Reported measurements

Cs2GeP4O13 (P-1, Cs2TiP4O13 type, P3 site, shortest (terminal) bond, for P-O) by measurement -> bond length 1.473 Å
NH4Cl (CsCl type, for N-H) by measurement -> bond length 1.03 Å